Measured properties

formula	melting point (measured) [°C]
Ag3SbS3 (R3c, pyrargyrite)	486
Pt	1770
Cu2HgGeS4 (congruent)	907
TaBr5 (orthorhombic)	280
CaMgSi2O6 (diopside, incongruent, at 1 atm)	1390
NH4NO3 (solid)	170
Ta2C (hexagonal)	3327
W2C (hcp (L'3))	2800
Ir (freezing point)	2443
LiAlO2	1750
Zn5B4O11 (incongruent)	1045
Lu2S3	1750